Experiment gives Sb (specific gravity of solid metal) a density of 6.7 g/cm³.
Experiment gives NpF4 (C2/c, monoclinic, ZrF4 type) a density of 6.8 g/cm³.
Experiments find that NaAlSi2O6 (jadeite) has a density of 3.35 g/cm³.
Experiments find that CoSi2 (cubic) has a density of 4.95 g/cm³.
Experiment gives CaMgFe(PO4)2(OH)(H2O)4 (Pcca, segelerite, calculated from unit cell) a density of 2.61 g/cm³.
Experiment gives Mg2FPO4 (wagnerite) a density of 3.12 g/cm³.
Experiment gives B4C (whiskers) a density of 2.5 g/cm³.
Experiment gives K2PtCl6 a density of 3.5 g/cm³.
Experiment gives Rb10Zn4Sn4S17 (cubic, calculated from X-ray cell) a density of 3.356 g/cm³.
Experiment gives Pt0.826Rh0.174 (nominal 90 wt% Pt, 10 wt% Rh, 293 K) a density of 20 g/cm³.
Experiments find that Nd2Si2O7 (P212121, orthorhombic P212121) has a density of 4.98 g/cm³.
Experiments find that NaK2Ca2TiSi7O19(OH) (tinaksite) has a density of 2.85 g/cm³.
Experiments find that AgCd2GaS4 (orthorhombic, from X-ray cell) has a density of 4.7557 g/cm³.
Experiment gives Pb2Bi2S5 (cosalite, printed as specific gravity) a density of 6.5 g/cm³.
Experiment gives Gd2B5 (monoclinic, theoretical density) a density of 6.74 g/cm³.
Experiments find that LiLu(SO4)2 (Pbcn) has a density of 3.52 g/cm³.
Experiment gives BaMg3Al2Si2O10(OH)2 (kinoshitalite) a density of 3.3 g/cm³.
Experiment gives NiAl (Pm-3m, CsCl type (B2), theoretical density) a density of 5.91 g/cm³.
Experiments find that B3Si (rhombic) has a density of 2.52 g/cm³.
Experiments find that W (filament, 298 K) has a density of 19.3 g/cm³.
Experiment gives Sm2Pb3Sn3S12 (orthorhombic, calculated from X-ray cell) a density of 6.031 g/cm³.
Experiments find that AsS (P21/c, realgar, from X-ray cell) has a density of 3.57 g/cm³.
Experiments find that WS2 (tungstenite) has a density of 7.7325 g/cm³.
Experiments find that Cr (Im-3m, bcc (A2), 293 K) has a density of 7.194 g/cm³.